Laboratory data

Measurements on ZrO2 (P21/c, powder, monoclinic, X-ray density) yield a density of 5.814 g/cm³. By experiment, one obtains for Mg1.826Fe0.162SiO4 (olivine, 298 K) a density of 3.316 g/cm³. Measurements on Yb5S(SiO4)3 (hexagonal, X-ray density) yield a density of 7.34 g/cm³. Measurements on AlPO4 (berlinite, 298 K) yield a density of 2.618 g/cm³.